Values from experiment

Measurements on CeMg2 yield a density of 3.907 g/cm³.